Reported measurements

formula, source, unit cell
Cu3P (P-3c1), measured, "a = 6.954 Å, c = 7.149 Å"